Reported measurements

CaB6 (cubic) | experimental | unit cell a = 4.145 Å
YbCu2Si2 (I4/mmm, powder, ThCr2Si2 type, 300 K) | experimental | unit cell a = 3.923 Å, c = 9.987 Å